Measured properties

Tl (for Tl, along c) | experimental | diffusion prefactor D0 0.4 cm²/s
Fe (α, for H, 270 to 1040 K) | experimental | diffusion prefactor D0 0.00042 cm²/s